Reported measurements

Task: give the experimental result for Co (atomization enthalpy at 298 K, not 0 K, 298 K).
Answer: cohesive energy 427 kJ/mol

Task: give the experimental result for Mg (298 K).
Answer: cohesive energy 148 kJ/mol

Task: give the experimental result for Ti (heat of atomisation).
Answer: cohesive energy 471 kJ/mol

Q: What cohesive energy has been measured for K (Im-3m, bcc, heat of atomization at 298 K, 298 K)?
A: 90 kJ/mol.

Task: give the experimental result for La (standard sublimation enthalpy, 298 K).
Answer: cohesive energy 431 kJ/mol

Task: give the experimental result for Li (sublimation enthalpy at 298 K, 298 K).
Answer: cohesive energy 161 kJ/mol

Q: What cohesive energy has been measured for BeO (standard enthalpy of atomisation, 298 K)?
A: 1180 kJ/mol.

Q: What cohesive energy has been measured for Tm (enthalpy of atomisation at 298 K, 298 K)?
A: 247 kJ/mol.

Task: give the experimental result for Sr (sublimation enthalpy at 25 C, 298 K).
Answer: cohesive energy 164 kJ/mol

Q: What cohesive energy has been measured for S (sublimation enthalpy to atoms)?
A: 277 kJ/mol.

Q: What cohesive energy has been measured for Li (heat of atomization)?
A: 159 kJ/mol.

Q: What cohesive energy has been measured for NaNO3 (298 K)?
A: 1800 kJ/mol.

Q: What cohesive energy has been measured for In (atomisation enthalpy at 298.15 K, 298.15 K)?
A: 243 kJ/mol.

Task: give the experimental result for Fe (bcc, atomization enthalpy at 298 K, 298 K).
Answer: cohesive energy 416 kJ/mol

Task: give the experimental result for Er (P63/mmc, hcp, enthalpy of sublimation).
Answer: cohesive energy 317 kJ/mol

Q: What cohesive energy has been measured for Mg?
A: 148 kJ/mol.